formula, source, electron mobility [m²/(V s)]
"In0.53Ga0.47As (film, approximate, LPE layer lattice-matched to InP, Hall, 300 K)", lab-measured, 1.4
"Cd3As2 (2e+18 carriers per cm³, approximate, Hall, 300 K)", lab-measured, 2